Laboratory data

| formula | hyperfine field [kOe], experimental |
|---|---|
| La0.5Ca0.5MnO3 (Sn-doped on Mn site, antiferromagnetic component, zero field, for Sn, 4.2 K) | 93 |
| Fe3O4 (magnetite, lower-field sextet; mineral in coal sample, for Fe, 298 K) | 463 |
| V2O3.06 (polycrystal, 57Fe-doped sample, for Fe, 4.2 K) | 263 |
| Mn0.2Zn0.8Fe2O4 (B site, fitted pattern 2, in 50 kOe applied field, for Fe, 15 K) | 462 |
| Cu2MnSn (for Mn, 0 K) | 234.1 |
| Fe3O4 (Fe2+,3+ B site, natural sample, for Fe, 298 K) | 460 |
| Rh2FeSn (Heusler, for Fe, 300 K) | 257 |
| FeSn (for Fe, 77 K) | 160 |
| RbFeF3 (for Fe, 98.4 K) | 94.2 |
| Eu3Fe5O12 (garnet, Eu3+, lower-field of two inequivalent sites, value at 0 K, for Eu, 0 K) | 570 |
| Fe78Si10B12 (amorphous, average of distribution, as-quenched, for Fe, 298 K) | 251.5 |
| Ni (at dilute 57Fe impurity from 57Co-doped foil, for Fe, 77 K) | 283 |
| Ni3Fe (Ni3Fe superstructure, ordered, mean field, complete long-range order, for Fe) | 270 |
| Gd2Fe17N3 (for Gd, 4.2 K) | 47 |
| Fe2O3 (γ, first of two sites, for Fe, 298 K) | 488 |
| Fe (Mn impurity in Fe, near 0 K, for Mn) | 227 |